Measured properties

| composition | piezoelectric coefficient d31 [pC/N], measured |
|---|---|
| LiTaO3 | -3.1 |
| Na0.75Cd0.125NbO3 (ceramic, poled ceramic) | -60 |